Measured properties

Task: give the experimental result for HgO (yellow form).
Answer: formation enthalpy -21.62 kcal/mol

Task: give the experimental result for Cs2ThCl6 (298 K).
Answer: formation enthalpy -508.7 kcal/mol

Q: What formation enthalpy has been measured for ICl (298 K)?
A: -8.4 kcal/mol.

Task: give the experimental result for NaAl(SiO3)2 (jadeite, 298 K).
Answer: formation enthalpy -719.87 kcal/mol

Task: give the experimental result for Cu2O (Pn-3m, cuprite).
Answer: formation enthalpy -43 kcal/mol

Task: give the experimental result for Nb2O5 (298 K).
Answer: formation enthalpy -463.2 kcal/mol

Q: What formation enthalpy has been measured for TaS2 (298 K)?
A: -84.6 kcal/mol.

Q: What formation enthalpy has been measured for CaSO4 (soluble, β)?
A: -339.21 kcal/mol.

Task: give the experimental result for Tl2O (298.15 K).
Answer: formation enthalpy -40.4 kcal/mol

Q: What formation enthalpy has been measured for MgCl2 (chloromagnesite)?
A: -153.28 kcal/mol.

Task: give the experimental result for V2C (298 K).
Answer: formation enthalpy -35.4 kcal/mol

Q: What formation enthalpy has been measured for CrN (298 K)?
A: -28.26 kcal/mol.

Task: give the experimental result for PuO2 (298 K).
Answer: formation enthalpy -252.8 kcal/mol

Q: What formation enthalpy has been measured for Zn2SiO4 (willemite, 298 K)?
A: -379.8 kcal/mol.

Task: give the experimental result for Ta2O5 (powder, β, 298.15 K).
Answer: formation enthalpy -489 kcal/mol

Task: give the experimental result for MgSO4(H2O)2 (298 K).
Answer: formation enthalpy -453.2 kcal/mol